As2Se3 (amorphous, adiabatic) by measurement -> bulk modulus 14 GPa
Pb0.851Tl0.149 (from single-crystal elastic constants, 77 K) by measurement -> bulk modulus 46 GPa
LiIn by measurement -> bulk modulus 47 GPa
CuCl (F-43m, zincblende, adiabatic) by measurement -> bulk modulus 39 GPa
Mn3Al2Si3O12 (spessartite, garnet, adiabatic, 95 mol% spessartite, 298 K) by measurement -> bulk modulus 179 GPa
NiSO4(H2O)6 (tetragonal, Reuss value from single-crystal elastic constants, 293 K) by measurement -> bulk modulus 25 GPa
Cu (approximate engineering value, 293 K) by measurement -> bulk modulus 130 GPa
GeO2 (P42/mnm, rutile structure, adiabatic, 298 K) by measurement -> bulk modulus 258 GPa
KF (from single-crystal elastic constants, 300 K) by measurement -> bulk modulus 32 GPa
KCl0.205Br0.795 (cubic, derived from single-crystal elastic constants, 298 K) by measurement -> bulk modulus 16 GPa
W (bcc, derived from measured single-crystal elastic constants, 298 K) by measurement -> bulk modulus 300 GPa
FeSiO3 (adiabatic, 298 K) by measurement -> bulk modulus 109 GPa
Mo (Im-3m, bcc) by measurement -> bulk modulus 285 GPa
Y2SiO5 (C2/c, ceramic, X2) by measurement -> bulk modulus 108 GPa
Li (isothermal) by measurement -> bulk modulus 12 GPa
MgSiO3 (perovskite, adiabatic, 298 K) by measurement -> bulk modulus 264 GPa
SiO2 (C2/c, coesite, adiabatic, 298 K) by measurement -> bulk modulus 114 GPa
K0.7Na0.3AlSi3O8 (polycrystal, hollandite, isothermal, K' fixed at 4, fit below 16 GPa, 300 K) by measurement -> bulk modulus 214 GPa
In(OH)3 by measurement -> bulk modulus 99 GPa
Hf (isothermal, 298 K) by measurement -> bulk modulus 109 GPa
Al (293 K) by measurement -> bulk modulus 76 GPa
FeAl2O4 (Fd-3m, spinel, adiabatic, 298 K) by measurement -> bulk modulus 210 GPa
CoO (303 K) by measurement -> bulk modulus 184 GPa
InAs (6-coordinate, high-pressure phase) by measurement -> bulk modulus 41 GPa